Values from experiment

| composition | Debye temperature [K], experimental |
|---|---|
| Al (Debye curve fitted where Cm = half of 3R, calorimetric) | 394 |
| Li (from low-temperature T^3 heat capacity, calorimetric) | 370 |
| Si | 685 |
| Se (hexagonal) | 151 |